CaTl3 is a metallic conductor, and has no energy gap. The conduction band of TlS lies approximately 0.9 eV above its valence band.